Measured properties

formula, source, static permittivity
"PbTiO3 (film, reactively sputtered film)", experimental, 80
"ZnS (F-43m, sphalerite)", experimental, 7.8
"LiNbO3 (unclamped, congruent, 0.625 mol% ZrO2, along c, 298 K)", experimental, 34
"Ca2Ba3Nb2TiO12 (ceramic, at 3.04 GHz)", experimental, 75
"Ca2La4Ti5O18 (ceramic, at 4.19 GHz)", experimental, 45
"TiO2 (I41/amd, film, anatase, 19 nm MOCVD film on silicon, annealed at 750 C in O2)", experimental, 30
"ZnO (P63mc, wurtzite, in the basal plane)", experimental, 8.5
"CuCl (at 500 kHz, 293 K)", experimental, 10
"LiTaO3 (unclamped (constant stress), along c, 298 K)", experimental, 47
SiO2 (approximate value), experimental, 3.9
"Ca4Nb2O9 (ceramic, at microwave frequency)", experimental, 28
CaF2, experimental, 6.7
"AlN (ceramic, at 10 MHz, 298 K)", experimental, 8.5
AlN (wurtzite), experimental, 9.1
"BaZr0.05Zn0.32Ta0.63O3 (complex perovskite, at microwave frequency)", experimental, 30
"NaCl (Fm-3m, rock salt)", experimental, 5.5
"(Bi0.5Na0.5)0.8(Bi0.5K0.5)0.2TiO3 (ceramic, poled, free (constant stress), eps33)", experimental, 884
"Pb0.94Sr0.05La0.01(Zr0.60Ti0.40)O3 (ceramic, perovskite, poled, free (constant stress), along poling axis, at 1 kHz, 97-98% dense)", experimental, 487
"Nd(Mg0.5Ti0.5)O3 (ceramic, microwave, about 9.63 GHz; 10 mol% B2O3 sintering aid, sintered at 1325 C)", experimental, 26
"BeO (ceramic, at 1 MHz, substrate ceramic)", experimental, 6.5
"Ag3AsS3 (R3c, proustite, at 1-50 MHz, same in all directions, 300 K)", experimental, 21
"C (diamond, CVD diamond)", experimental, 5.5
"NaClO3 (cubic, unclamped)", experimental, 5.8
"Ge (Fd-3m, diamond)", experimental, 16
"LiNbO3 (trigonal (3m), in the basal plane)", experimental, 78
"Al2O3 (ceramic, substrate of density 3.6 g/cm3, at MHz frequency)", experimental, 9.5
KCl (sylvite), experimental, 4.6
YBa2SnO5.5 (at 1 MHz), experimental, 10
AgCl (cerargyrite), experimental, 12
"Ba4Nd9.33Ti18O54 (pseudo-tungsten-bronze, at microwave frequency)", experimental, 82
"Pb0.4Ca0.6Fe0.475Nb0.475Sn0.05O3 (ceramic, perovskite, at microwave frequencies)", experimental, 81
FeCO3 (siderite), experimental, 7.4